BeAlSiO4(OH) (euclase, from specific gravity) | experimental | density 3.1 g/cm³
Al2Mn(SO4)4(H2O)22 (298 K) | experimental | density 1.682 g/cm³